[lab-measured] YBa2Cu3O7 (Y123, effective value at 100 K, anharmonicity neglected, calorimetric, 100 K): Debye temperature = 466 K
[lab-measured] BeO (from low-temperature specific heat, calorimetric): Debye temperature = 1200 K
[lab-measured] Sn (Fd-3m, grey tin, diamond cubic, from specific heat between θ/2 and θ, calorimetric): Debye temperature = 260 K
[lab-measured] InP (cubic): Debye temperature = 302 K
[lab-measured] KF (Fm-3m, NaCl structure, near 0 K, elastic, 0 K): Debye temperature = 332.8 K
[lab-measured] Ca (approximate value): Debye temperature = 230 K
[lab-measured] Sc (low-temperature limit (0 K)): Debye temperature = 352 K
[lab-measured] Be (from liquid-helium-range heat capacity, calorimetric): Debye temperature = 1440 K
[lab-measured] Ga (orthorhombic (α), 298 K): Debye temperature = 240 K
[lab-measured] NaCl (Debye fit to specific heat data, calorimetric): Debye temperature = 281 K
[lab-measured] La: Debye temperature = 151 K
[lab-measured] Cu (from low-temperature heat capacity, calorimetric): Debye temperature = 343 K
[lab-measured] Ag (mostly from low-temperature calorimetry): Debye temperature = 225 K
[lab-measured] C (Fd-3m, diamond, fitted to heat capacity near half the Dulong-Petit value, calorimetric): Debye temperature = 1860 K
[lab-measured] Mo (bcc, calorimetric, 298 K): Debye temperature = 377 K
[lab-measured] ZrB2 (calorimetric): Debye temperature = 585 K
[lab-measured] Pb (cubic, elastic, 0 K): Debye temperature = 105.33 K
[lab-measured] Sr (from heat capacity at T near half the Debye temperature, calorimetric): Debye temperature = 170 K
[lab-measured] Ca3Al2Si3O12 (elastic, 298 K): Debye temperature = 819 K
[lab-measured] Cu: Debye temperature = 316 K
[lab-measured] Pb (from data near half the Debye temperature, calorimetric): Debye temperature = 85 K
[lab-measured] Zn (from room-temperature elastic constants, elastic, 298 K): Debye temperature = 306 K
[lab-measured] CuGaSe2 (I-42d, chalcopyrite, 0 K value, calorimetric): Debye temperature = 262 K
[lab-measured] W (from specific heat near T = half the Debye temperature, calorimetric): Debye temperature = 315 K